formula	superconducting temperature (experimental) [K]
SrTiO3 (2e+18 carriers per cm³, oxygen-deficient, approximate value)	0.01